Laboratory data

By experiment, one obtains for LiH3(SeO3)2 a piezoelectric coefficient d13 of -12.1 pC/N.